composition & method & melting point [°C] \\
\hline
SrCO3 (in CO2 atmosphere) & experiment & 1497 \\
Sb & experiment & 629.5 \\
LiH (rock-salt) & experiment & 688 \\
RbCr(SO4)2(H2O)12 & experiment & 107 \\
H2O (ice, hexagonal) & experiment & 0 \\
Ni(NO3)2(H2O)6 & experiment & 57 \\
Ta2N & experiment & 2950 \\
SiH2F2 & experiment & -122 \\
MgSiO3 (enstatite, incongruent) & experiment & 1540 \\
Ca3N2 (cubic) & experiment & 1195 \\
Te (rh.) & experiment & 452 \\
GaPO4 & experiment & 1650 \\
Rb5Zr4F21 & experiment & 445 \\
Hg (solid) & experiment & -39.2 \\
K2Pb2(SO4)3 & experiment & 948 \\
Cu2SnS3 (approximate) & experiment & 840 \\
Ga7Cs (incongruent) & experiment & 600 \\
Sc (Im-3m, β (bcc)) & experiment & 1541 \\
Hg2Cl2 (I4/mmm, calomel) & experiment & 525 \\
Te3Cl2 (P21/c, incongruent (peritectic)) & experiment & 239 \\
AuSn & experiment & 418 \\
Cu & experiment & 1088 \\
CaCN2 & experiment & 1300 \\
Cr3P (tetragonal) & experiment & 1515 \\